- I (standard enthalpy of atomisation, not 0 K, 298 K): cohesive energy (measured) 1.114 eV per atom
- Si (heat of sublimation): cohesive energy (measured) 4.68 eV per atom
- Be (0 K): cohesive energy (measured) 3.32 eV per atom
- Hf (heat of sublimation): cohesive energy (measured) 6.34 eV per atom
- Rb2O (cubic, 0 K): cohesive energy (measured) 2.569 eV per atom
- Se (hexagonal): cohesive energy (measured) 2.46 eV per atom
- Ge (0 K): cohesive energy (measured) 3.81 eV per atom
- ZnO: cohesive energy (measured) 3.78 eV per atom
- Zr (sublimation enthalpy at 298 K, 298 K): cohesive energy (measured) 6.31 eV per atom
- W (heat of sublimation at 298 K, 298 K): cohesive energy (measured) 8.8 eV per atom
- Ga2O3 (β, monoclinic, 0 K): cohesive energy (measured) 4.9031 eV per atom
- Ti (heat of sublimation at 298 K, 298 K): cohesive energy (measured) 4.89 eV per atom
- MgO (cubic, 0 K): cohesive energy (measured) 5.1879 eV per atom
- Cu (Fm-3m, fcc, 298 K): cohesive energy (measured) 3.3 eV per atom
- Ti: cohesive energy (measured) 4.8 eV per atom
- CdO (cubic, 0 K): cohesive energy (measured) 3.1916 eV per atom
- Ni (extrapolated to 0 K, 0 K): cohesive energy (measured) 4.44 eV per atom
- AlP: cohesive energy (measured) 4.26 eV per atom
- C (Fd-3m, diamond): cohesive energy (measured) 7.42 eV per atom
- Co (sublimation enthalpy): cohesive energy (measured) 4.4 eV per atom
- WO2.96 (monoclinic, 0 K): cohesive energy (measured) 6.3212 eV per atom
- V2O5 (0 K): cohesive energy (measured) 5.6292 eV per atom
- AlP (atomisation enthalpy): cohesive energy (measured) 4.21 eV per atom
- Bi (standard sublimation enthalpy): cohesive energy (measured) 2.15 eV per atom